Measured properties

compound, source, magnetic order
Fe65Co35, measured, ferromagnetic
MnS (fcc), measured, antiferromagnetic